Co (293 K) | experimental | saturation magnetisation 1.7 T
Gd0.50Cr0.50 (amorphous, 4.2 K) | experimental | saturation magnetisation 1.5 T
Mn1.4Fe1.6O4 (77 K) | experimental | saturation magnetisation 0.485 T
Mn4N (film, antiperovskite, epitaxial on MgO(001), out-of-plane field, 298 K) | experimental | saturation magnetisation 0.15 T
Eu3Fe5O12 (Ia-3d, garnet, 293 K) | experimental | saturation magnetisation 0.111 T
Ni (saturation value at 0 K) | experimental | saturation magnetisation 0.641 T
Mg0.6Zn0.25Mn0.45Fe1.7O4 (Fd-3m, ceramic, spinel) | experimental | saturation magnetisation 0.248 T
Fe (soft iron, 99% Fe, saturation induction) | experimental | saturation magnetisation 2.16 T
Y2.58Bi0.42Fe3.73Ga1.27O12 (film, garnet) | experimental | saturation magnetisation 0.0304 T
Nd1.8Y1.2Fe5O12 (garnet, rises 0.46% per tesla, 77 K) | experimental | saturation magnetisation 0.3207 T
Y3Ga0.4Fe4.6O12 (garnet, 293 K) | experimental | saturation magnetisation 0.115 T
Co (hcp) | experimental | saturation magnetisation 1.76 T
Gd2Co17 (R-3m, Th2Zn17 type, 298 K) | experimental | saturation magnetisation 0.76 T
Co96B4 (film, hcp, electroless-deposited) | experimental | saturation magnetisation 1.4 T
Ni0.57Zn0.43Fe2O4 (ceramic, commercial ferrite, may contain minor other components) | experimental | saturation magnetisation 0.49 T
FeCo (Permendur, nominal 50% Co) | experimental | saturation magnetisation 2.45 T